| Material | Energy gap (eV) |
|---|---|
| Nd4InSbS9 | 2.12 |
| GaInP2 | 1.9 |